Values from experiment

[lab-measured] H2O (hexagonal ice, 100 K): thermal conductivity = 7 W/(m K)
[lab-measured] NiTi (parent phase): thermal conductivity = 18 W/(m K)
[lab-measured] Ni (high purity, <0.1% impurities, 294 K): thermal conductivity = 94 W/(m K)
[lab-measured] GdCa4O(BO3)3 (along X (dielectric axis), 526 K): thermal conductivity = 2 W/(m K)
[lab-measured] Cu0.71Zn0.29 (113 K): thermal conductivity = 76 W/(m K)
[lab-measured] Ni0.76Al0.24 (Pm-3m, L1_2, smoothed values, 800 K): thermal conductivity = 32 W/(m K)
[lab-measured] Ta (773 K): thermal conductivity = 59 W/(m K)
[lab-measured] Au (electronic part, 293 K): thermal conductivity = 315 W/(m K)
[lab-measured] Ba(N3)2 (polycrystal, pressed pellet, density 2.75 g/cm3, 353 K): thermal conductivity = 0.46 W/(m K)
[lab-measured] Al (polycrystal, commercial foil): thermal conductivity = 225 W/(m K)
[lab-measured] AlN (ceramic, sintered 24 h at 1800 C with Y2O3, grain boundary phase eliminated, 293 K): thermal conductivity = 258 W/(m K)
[lab-measured] TaAl3: thermal conductivity = 11 W/(m K)
[lab-measured] Be (polycrystal, grade S-200-FH): thermal conductivity = 216 W/(m K)
[lab-measured] V5Al8: thermal conductivity = 8.5 W/(m K)
[lab-measured] Fe (373 K): thermal conductivity = 68 W/(m K)
[lab-measured] SiO2 (quartz, along c, 573 K): thermal conductivity = 5 W/(m K)
[lab-measured] Al2O3 (polycrystal, 600 K): thermal conductivity = 16 W/(m K)
[lab-measured] B4C (ceramic, seal grade, density 2408 kg/m3): thermal conductivity = 28 W/(m K)
[lab-measured] Bi (along c, 291 K): thermal conductivity = 6.7 W/(m K)
[lab-measured] BN (hexagonal, 11-layer flake, not bulk, in the basal plane): thermal conductivity = 360 W/(m K)
[lab-measured] U3Si (I4/mcm, D0c type): thermal conductivity = 15 W/(m K)
[lab-measured] K (80 K): thermal conductivity = 108 W/(m K)
[lab-measured] PbTe (Fm-3m, altaite, 500 K): thermal conductivity = 1.8 W/(m K)
[lab-measured] Yb0.3Y2.7Al5O12 (garnet, 10 at.% Yb doped): thermal conductivity = 6 W/(m K)